Experimental results

compound & method & thermal conductivity [W/(m K)] \\
\hline
TiO2 (polycrystal, sample density 4157 kg/m3, 1000 K) & experiment & 3.5 \\
TiB2 (polycrystal, purity > 98%, 773 K) & experiment & 81 \\
N2 (solid, 10 K) & experiment & 1.7 \\
La (300 K) & experiment & 13 \\
Al2O3 (ceramic, sintered corundum, 673 K) & experiment & 8 \\
SiC (373 K) & experiment & 310 \\
Pb (99.9+ purity, 298 K) & experiment & 33 \\
SiC (ceramic, typical value) & experiment & 90 \\
Si3N4 (ceramic, hot-pressed) & experiment & 21 \\
PbSe (5e+18 carriers per cm³, n-type, 77 K) & experiment & 5.5 \\
Al (573 K) & experiment & 233 \\
Cu (pure, 273 K) & experiment & 387 \\
C (graphite, along a, 298 K) & experiment & 1950 \\
Bi (highest-purity specimen, 100 K) & experiment & 22 \\
SrCl2 (ceramic, 99% dense, hot pressed with 3 vol% TiO2, corrected for radiation and TiO2, 1000 K) & experiment & 0.63 \\
ThO2 (cubic, 1273 K) & experiment & 2.5 \\
Fe (673 K) & experiment & 48 \\
CdSb (Ge-doped, p-type, 298 K) & experiment & 2 \\
Si (film, single-crystal SOI layer, 3 um thick, P-doped 1.0e17 cm-3, 300 K) & experiment & 133 \\
BaGa4Se7 (monoclinic, along b, 298 K) & experiment & 0.64 \\
Al (commercial purity, 85 K) & experiment & 190 \\
Cu (at unstated reference temperature, 300-400 K range) & experiment & 401 \\
Sn (83 K) & experiment & 80 \\
SiC (ceramic, sintered, 373 K) & experiment & 70 \\
Ni (at unstated reference temperature, 300-400 K range) & experiment & 91 \\
Be (P63/mmc, polycrystal, hcp, electrolytic Be, pressed, 273 K) & experiment & 149 \\
PbMoO4 (I41/a, same along a and c) & experiment & 1.5 \\
Mg (273 to 373 K) & experiment & 157 \\
AgInTe2 & experiment & 1.6 \\
Ni3Sn4 (296 K) & experiment & 20 \\
K2Cr2O7 (heat flow perpendicular to main crystal axis, 83 K) & experiment & 1.7 \\
Gd3Ga5O12 (298 K) & experiment & 7.5 \\